Q: What cohesive energy has been measured for Au (fcc, heat of sublimation)?
A: 385 kJ/mol.

Task: give the experimental result for Lu (hexagonal, heat of sublimation, 298 K).
Answer: cohesive energy 427.8 kJ/mol